As measured, Mo (slope at 0 C from quadratic length fit, 273 K) is found to have a linear thermal expansion coefficient of 5 10⁻⁶/K.
La0.69Sr0.3MnO3 (oxygen content 3-delta) was studied experimentally, and its linear thermal expansion coefficient equals 12 10⁻⁶/K.
As measured, ZrN (298 to 1673 K) is found to have a linear thermal expansion coefficient of 8 10⁻⁶/K.
Nd was studied experimentally, and its linear thermal expansion coefficient equals 10 10⁻⁶/K.
AgCuSe (orthorhombic, along b, 295 to 373 K) was studied experimentally, and its linear thermal expansion coefficient equals 80 10⁻⁶/K.
BaSO4 (barite, along a, 298 K) was studied experimentally, and its linear thermal expansion coefficient equals 14 10⁻⁶/K.
As measured, Fe (α, bcc, 273 to 373 K) is found to have a linear thermal expansion coefficient of 12 10⁻⁶/K.
As measured, BaPrFe2O6 (double perovskite, oxygen-deficient (O6-delta), wide-range average, may include chemical expansion, 293 to 1073 K) is found to have a linear thermal expansion coefficient of 17 10⁻⁶/K.
C (P63/mmc, graphite, along c, 291 K) was studied experimentally, and its linear thermal expansion coefficient equals 26 10⁻⁶/K.
As measured, NiTe (300 K) is found to have a linear thermal expansion coefficient of 15 10⁻⁶/K.
Y3Fe5O12 (polycrystal, 623 K) was studied experimentally, and its linear thermal expansion coefficient equals 11 10⁻⁶/K.
As measured, W (140 K) is found to have a linear thermal expansion coefficient of 3.2 10⁻⁶/K.
As measured, Fe2(MoO4)3 (orthorhombic Sc2(WO4)3 type, along a, 813 to 1073 K) is found to have a linear thermal expansion coefficient of -1.9 10⁻⁶/K.
As measured, Y (along a, 1000 K) is found to have a linear thermal expansion coefficient of 9.4 10⁻⁶/K.
As measured, Ca5(PO4)3F (P63/m, apatite, Nd-doped) is found to have a linear thermal expansion coefficient of 9 10⁻⁶/K.
C (P63/mmc, graphite, along c, 293 K) was studied experimentally, and its linear thermal expansion coefficient equals 26 10⁻⁶/K.
Mg (291 to 373 K) was studied experimentally, and its linear thermal expansion coefficient equals 26 10⁻⁶/K.
As measured, Eu2O3 (B-form, 298 to 1273 K) is found to have a linear thermal expansion coefficient of 11 10⁻⁶/K.
As measured, Al2O3 (ceramic, 99.9% purity) is found to have a linear thermal expansion coefficient of 6.8 10⁻⁶/K.
As measured, Si (Fd-3m, diamond, 1100 K) is found to have a linear thermal expansion coefficient of 4.5 10⁻⁶/K.
Be17Hf2 (β, provisional smoothed values, 10% uncertainty, 600 K) was studied experimentally, and its linear thermal expansion coefficient equals 14 10⁻⁶/K.
As measured, AlN (ceramic, mean value, range unclear) is found to have a linear thermal expansion coefficient of 4 10⁻⁶/K.
NaI (Tl-doped) was studied experimentally, and its linear thermal expansion coefficient equals 47 10⁻⁶/K.
NiAl (Pm-3m, B2, 1093 to 1833 K) was studied experimentally, and its linear thermal expansion coefficient equals 15 10⁻⁶/K.
(ZrO2)0.92(Y2O3)0.08 (ceramic, 298 to 1273 K) was studied experimentally, and its linear thermal expansion coefficient equals 9.7 10⁻⁶/K.
La (hexagonal) was studied experimentally, and its linear thermal expansion coefficient equals 5.4 10⁻⁶/K.
Li0.05Mg2Al4.05Si4.95O18 (hexagonal cordierite (indialite structure), average over axes, (2a+c)/3, 298 to 1083 K) was studied experimentally, and its linear thermal expansion coefficient equals 1.8 10⁻⁶/K.
Pu2C3 (300 to 1053 K) was studied experimentally, and its linear thermal expansion coefficient equals 15 10⁻⁶/K.
As measured, ZrSiO4 (mean coefficient, labelled room temperature) is found to have a linear thermal expansion coefficient of 4.2 10⁻⁶/K.
As measured, Be (mean over range, 298 to 1273 K) is found to have a linear thermal expansion coefficient of 18 10⁻⁶/K.
Ti (polycrystal, α, random orientation, mean coefficient, most probable value from several measurements, 293 to 973 K) was studied experimentally, and its linear thermal expansion coefficient equals 9.7 10⁻⁶/K.
SiO2 (quartz, along a) was studied experimentally, and its linear thermal expansion coefficient equals 14 10⁻⁶/K.